{"formula": "CuTlTe2", "source": "measured", "microindentation hardness [GPa]": 1}
{"formula": "SiO2 (amorphous)", "source": "measured", "microindentation hardness [GPa]": 6}
{"formula": "TiB2 (load 5 N, 298 K)", "source": "measured", "microindentation hardness [GPa]": 21}
{"formula": "WSi2 (tetragonal, 0.5 N load)", "source": "measured", "microindentation hardness [GPa]": 11}